According to lab measurements, SiC (F-43m, zincblende) has a band gap of 2.4 eV.

In the laboratory, Ga3AsSe3 (sphalerite type) shows a band gap of 1.7 eV.

In the laboratory, ZnS (cubic, 300 K) shows a band gap of 3.6 eV.

In the laboratory, SnO2 (tetragonal, 300 K) shows a band gap of 3.5 eV.

In the laboratory, CdTe (direct) shows a band gap of 1.5 eV.

According to lab measurements, AlAs (film, Zn-doped LPE layer, up to 5e18 cm-3, surface photovoltage) has a band gap of 2.2 eV.

In the laboratory, LiF (direct, at zone centre) shows a band gap of 13.6 eV.

In the laboratory, Si (indirect, extrapolated to 0 K) shows a band gap of 1.2 eV.

According to lab measurements, CdS (direct, 300 K) has a band gap of 2.4 eV.

According to lab measurements, SiC (P63mc, 4H, approximate) has a band gap of 3.3 eV.

According to lab measurements, AlAs (indirect, X valley, 300 K) has a band gap of 2.2 eV.

In the laboratory, In0.05Ga0.95N (film, Mg-doped (10% Mg), sputtered at 400 C) shows a band gap of 2.9 eV.

According to lab measurements, SnO2 (P42/mnm, rutile, direct, fluorine-doped) has a band gap of 3.6 eV.

In the laboratory, SiC (P63mc, 6H, approximate) shows a band gap of 3.0 eV.

In the laboratory, NbBr5 shows a band gap of 2.0 eV.

According to lab measurements, InSb (linear extrapolation to 0 K) has a band gap of 0.2 eV.

According to lab measurements, Ga0.99In0.01As has a band gap of 1.4 eV.

According to lab measurements, ZnS (P63mc, wurtzite, direct, low temperature, transmission and reflectivity) has a band gap of 3.9 eV.

In the laboratory, LiInSe2 (298 K) shows a band gap of 2.8 eV.

In the laboratory, K2Hg3Sn2S8 (α, orthorhombic) shows a band gap of 2.4 eV.

According to lab measurements, PbS (Fm-3m, rock-salt, direct, 300 K) has a band gap of 0.4 eV.

In the laboratory, IrAsSb (ceramic, approximate thermal gap, sintered sample, data up to 800 K, resistivity versus temperature) shows a band gap of 0.4 eV.

According to lab measurements, Si (intrinsic) has a band gap of 1.1 eV.

In the laboratory, CuI (F-43m, γ, zincblende, direct, 0 K) shows a band gap of 3.1 eV.

According to lab measurements, CrSi2 (thermal gap from intrinsic-region resistivity, resistivity vs temperature) has a band gap of 0.3 eV.

According to lab measurements, ZnO (direct, 300 K) has a band gap of 3.2 eV.

According to lab measurements, ZnGa2Se4 (approximate; structure uncertain, 298 K) has a band gap of 2.2 eV.

According to lab measurements, Si (diamond structure, 0 K) has a band gap of 1.1 eV.

In the laboratory, AuSe (α, bulk) shows a band gap of 0.6 eV.

According to lab measurements, PbSe (direct, 0 K) has a band gap of 0.1 eV.

In the laboratory, PbS shows a band gap of 0.3 eV.

According to lab measurements, Cu2ZnGeSe4 (direct, average or recommended value, 300 K) has a band gap of 1.6 eV.